| composition | refractive index, measured |
|---|---|
| MgF2 (at 4300 nm, Irtran-1) | 1.4 |
| Mg3Si2O5(OH)4 (at 589 nm, serpentine, anisotropic crystal) | 1.6 |
| Ge (at 4300 nm) | 4 |
| FeWO4 (at 589 nm, ferberite, middle principal value) | 2.3 |
| KH2PO4 (at 1000 nm, in the basal plane) | 1.5 |
| KAlSi3O8 (at 589 nm, orthoclase, greatest principal value, 298 K) | 1.5 |
| RbTiOAsO4 (at 1064 nm, greatest principal value, 293 K) | 1.9 |
| CaFeSi2O6 (at 589 nm, hedenbergite, greatest principal value) | 1.8 |
| CaP2O6 (at 589 nm, middle principal value) | 1.6 |
| Nd2O3 (P-3m1, at 589.3 nm, A, along c) | 2.1 |
| Zr2O(SO4)3(H2O)5 (at 589 nm, monoclinic, middle principal value) | 1.7 |
| BiVO4 (Pbcn, at 589 nm, pucherite, middle principal value) | 2.5 |
| Y3Al5O12 (Ia-3d, at 1064 nm, garnet) | 1.8 |
| Mg2(PO4)(OH) (at 589 nm, holtedahlite, natural sample, in the basal plane) | 1.6 |
| Al2(SO4)(OH)4(H2O)7 (at 589 nm, aluminite, least principal value, 298 K) | 1.5 |
| Au (at 5000 nm) | 1.8 |
| (CaO)3(Fe2O3)(CaSO4)(H2O)12 (at 589 nm, in the basal plane) | 1.6 |
| KAlSiO4 (at 589 nm, kaliophilite, hexagonal, in the basal plane) | 1.5 |
| CuI (F-43m, at 535 nm, marshite, natural crystal, Tl line) | 2.4 |
| Mg3Si4O10(OH)2 (powder, talc, pigment) | 1.6 |
| LiNbO3 (wavelength not stated; Li/Nb = 0.95, along c) | 2.2 |
| KAlSi3O8 (at 589 nm, microcline, single value) | 1.5 |
| Al3(PO4)2(OH)3(H2O)9 (at 589 nm, kingite, single value) | 1.5 |
| Pb5(VO4)3Cl (at 589 nm, vanadinite, mean index) | 2.3 |
| (ZrO2)0.83(Y2O3)0.17 (at 589.3 nm, cubic) | 2.1 |
| HCaZn2(AsO4)2(OH) (at 589 nm, prosperite, greatest principal value) | 1.8 |
| SiO2 (amorphous, at 404.7 nm, vitreous silica, type III silica, 73 K) | 1.5 |
| KBF4 (at 589 nm, avogadrite) | 1.3 |
| Ca2Al2O5(H2O)4 (at 589 nm, in the basal plane) | 1.6 |
| (NH4)2S2O8 (at 589 nm, middle principal value) | 1.5 |
| ZnS (at 485 nm, multispectral grade) | 2.4 |
| AgCl (at 20500 nm) | 1.9 |